Measured properties

- ZrMo2H2.39 (Fd-3m, MgCu2 type, air-exposed hydride, H content estimated): unit cell (experimental) a = 7.83 Å